Measured properties

| compound | Néel temperature [K], lab-measured |
|---|---|
| CeMg (Pm-3m, CsCl type, first-order transition) | 19.2 |